Measurements on CdSnP2 (incongruent, to solid CdP2 plus melt) yield a melting point of 570 °C.
Measurements on LaInS3 (incongruent) yield a melting point of 1100 °C.
By experiment, one obtains for (H3PO4)2(H2O)1 a melting point of 29 °C.
Measurements on NaNp2(PO4)3 (NZP type (β), rhombohedral) yield a melting point of 1650 °C.
By experiment, one obtains for HgTe (coloradoite) a melting point of 670 °C.
By experiment, one obtains for K (Im-3m, bcc) a melting point of 64 °C.
By experiment, one obtains for Ce2S3 a melting point of 2100 °C.
By experiment, one obtains for Ta a melting point of 2995 °C.
Measurements on K2TaCl5 yield a melting point of 560 °C.
By experiment, one obtains for AlCl3 (under 1.7 bar, sublimes at 1 atm) a melting point of 192.6 °C.
Measurements on HoI3 (R-3, FeCl3 type) yield a melting point of 994 °C.
By experiment, one obtains for AsF3 a melting point of -13 °C.
Measurements on NaOH(H2O)1 (congruent melting of hydrate) yield a melting point of 64.3 °C.
Measurements on Ce2C3 yield a melting point of 1535 °C.
By experiment, one obtains for NaClO3 a melting point of 258 °C.
By experiment, one obtains for HfO2 a melting point of 2930 °C.
By experiment, one obtains for TaB2 a melting point of 3090 °C.
Measurements on K2GeTe4 yield a melting point of 405 °C.
Measurements on CaWO4 yield a melting point of 1566 °C.
Measurements on GeTe (approximate value) yield a melting point of 700 °C.
Measurements on Bi7Te3 (hedleyite, incongruent) yield a melting point of 312 °C.
By experiment, one obtains for CdBr2 (CdCl2 type) a melting point of 568 °C.
By experiment, one obtains for H2Te a melting point of -51 °C.
Measurements on La2O3 (P-3m1, hexagonal) yield a melting point of 2307 °C.
Measurements on ZrN (cubic) yield a melting point of 2985 °C.
Measurements on CeO2 yield a melting point of 2480 °C.
By experiment, one obtains for Na (bcc) a melting point of 97.7 °C.
By experiment, one obtains for NiSb (P63/mmc, niccolite) a melting point of 1147 °C.
Measurements on Ni yield a melting point of 1458 °C.
By experiment, one obtains for NiS2 a melting point of 1010 °C.
By experiment, one obtains for K2V5F17 (incongruent) a melting point of 920 °C.
By experiment, one obtains for BaF2 a melting point of 1340 °C.